Reported measurements

Task: give the experimental result for SiO2 (amorphous, film, approximate, upper O 2p non-bonding band).
Answer: valence band width 3.3 eV

Task: give the experimental result for Be.
Answer: valence band width 12 eV

Q: What valence band width has been measured for GaP (Gamma1 valence band bottom relative to valence band top)?
A: 13 eV.

Q: What valence band width has been measured for Ge (Fd-3m, diamond structure)?
A: 13 eV.

Task: give the experimental result for ZnTe (full width to lowest s-like band at zone centre).
Answer: valence band width 13 eV

Task: give the experimental result for Mo48Ru32B20 (amorphous, total width).
Answer: valence band width 10 eV